Measured properties

Measurements on SiC (ceramic, α, hot-pressed, minor β and glassy phase, load over projected area) yield a Vickers hardness of 19.5 GPa.